Reported measurements

## CdS (hexagonal, class 6mm)
Experimental results
piezoelectric coefficient e31: -0.24 C/m²

## ZnO (film, effective thin-film e31,f, sputtered on Si)
Experimental results
piezoelectric coefficient e31: -1 C/m²

## PbTiO3
Experimental results
piezoelectric coefficient e31: 2.1 C/m²

## BiFeO3 (film, effective thin-film e31,f, (100) epitaxial film)
Experimental results
piezoelectric coefficient e31: -3.5 C/m²

## PbYb0.25Nb0.25Ti0.5O3 (film, perovskite, effective thin-film e31,f, (111) epitaxial film)
Experimental results
piezoelectric coefficient e31: -3.3 C/m²

## PbYb0.25Nb0.25Ti0.5O3 (film, perovskite, effective thin-film e31,f, (001) epitaxial film)
Experimental results
piezoelectric coefficient e31: -12 C/m²

## ZnO (P63mc, wurtzite)
Experimental results
piezoelectric coefficient e31: -0.36 C/m²

## BaTiO3 (ceramic, poled, sample I, 298 K)
Experimental results
piezoelectric coefficient e31: -4.4 C/m²